In the laboratory, CoSbS (Pbca, at 640 nm, paracostibite, R1, natural mineral) shows a reflectance of 49.9 %. In the laboratory, Be (film, at 435.8 nm, evaporated film, possibly containing oxide or nitride) shows a reflectance of 42 %. In the laboratory, Pb9As4S15 (R3m, at 640 nm, gratonite, R1, polished section) shows a reflectance of 33.7 %. In the laboratory, InP (at 619.9 nm, calculated from measured dielectric function) shows a reflectance of 31.7 %. According to lab measurements, Fe2O3 (at 546 nm, hematite, R2, minimum for polarised light, in air) has a reflectance of 26.4 %. According to lab measurements, FeNi2S4 (at 546 nm, violarite) has a reflectance of 42.3 %. According to lab measurements, Ag (at 1000 nm) has a reflectance of 96.5 %. In the laboratory, HgSb4S8 (C2/c, at 580 nm, livingstonite, R1, minimum for polarised light) shows a reflectance of 29.7 %. In the laboratory, ZnTe (at 54700 nm, reststrahlen peak maximum, 298 K) shows a reflectance of 88 %. In the laboratory, Te (at 600 nm) shows a reflectance of 49 %. According to lab measurements, CaCO3 (at 108000 nm, calcite) has a reflectance of 47.1 %. In the laboratory, SiO2 (at 20000 nm, quartz, reststrahlen peak maximum, 298 K) shows a reflectance of 92 %. According to lab measurements, CuS (covellite, in air, along c) has a reflectance of 24.3 %. According to lab measurements, PtAs2 (at 660 nm, sperrylite) has a reflectance of 52 %. According to lab measurements, CaTiSiO5 (at 1000 nm, titanite, mean, unpolarised light, polished section) has a reflectance of 10 %. According to lab measurements, Cu5FeS4 (at 400 nm, bornite, mean over measurements, unpolarised, polished ore) has a reflectance of 21.2 %. According to lab measurements, Ag (film, at 600 nm, fresh vacuum-deposited surface) has a reflectance of 98.1 %. According to lab measurements, Au (at 250 nm) has a reflectance of 33 %. In the laboratory, Ag (film, at 8000 nm, evaporated film) shows a reflectance of 98.9 %. According to lab measurements, Bi4S3 (R-3m, at 640 nm, ikunolite, R1, polished section, natural mineral with some Se) has a reflectance of 44.6 %. According to lab measurements, Au (film, at 220 nm, normal incidence, mirror coating) has a reflectance of 27.5 %. According to lab measurements, Al (at 300 nm, 25 deg incidence, bright metal surface, 298 K) has a reflectance of 95 %. According to lab measurements, Bi2Te2S (R-3m, at 400 nm, tetradymite, R1, lower of the two polarised reflectances) has a reflectance of 50 %. According to lab measurements, Fe (at 1600 nm) has a reflectance of 74 %. In the laboratory, HgSb4S8 (C2/c, at 640 nm, livingstonite, R1, minimum for polarised light) shows a reflectance of 28.8 %. In the laboratory, Bi (at 450 nm, native bismuth, maximum reflectance Rg of polished section) shows a reflectance of 60.5 %. According to lab measurements, Al (film, at 600 nm, coated plane mirror, directional-hemispherical) has a reflectance of 90.2 %. In the laboratory, AgFe2S3 (Pmmn, at 640 nm, argentopyrite, R1, lower reflectance of anisotropic section) shows a reflectance of 30 %. According to lab measurements, Ag3AuTe2 (I4132, at 400 nm, petzite) has a reflectance of 45.4 %. In the laboratory, Os (at 546 nm, native osmium, hexagonal, R1, in air, natural mineral, may contain Ir and Ru) shows a reflectance of 61.9 %. According to lab measurements, Al (at 10000 nm) has a reflectance of 99.2 %. In the laboratory, Fe (at 1000 nm, band 0.9-1.1 um, 298 K) shows a reflectance of 65 %.